{"formula": "C (Fd-3m, diamond, isotopically purified 12C, 298 K)", "source": "experimental", "thermal conductivity [W/(m K)]": 4000}